{"formula": "NbSe2I2 (monoclinic)", "source": "measured", "monoclinic angle β [°]": 112.26}
{"formula": "NdKP4O12 (monoclinic, PrNH4P4O12 type)", "source": "measured", "monoclinic angle β [°]": 112.7}
{"formula": "Mg2Na3P5O16 (P2/a setting)", "source": "measured", "monoclinic angle β [°]": 90.15}
{"formula": "Pb5S2I6 (monoclinic)", "source": "measured", "monoclinic angle β [°]": 98.04}
{"formula": "KSnPS4 (100 K)", "source": "measured", "monoclinic angle β [°]": 127.35}
{"formula": "YOOH", "source": "measured", "monoclinic angle β [°]": 109.1}
{"formula": "CaMg(AsO4)(OH)(H2O)5 (camgasite)", "source": "measured", "monoclinic angle β [°]": 128}
{"formula": "Rb2WO4 (powder, monoclinic)", "source": "measured", "monoclinic angle β [°]": 115.82}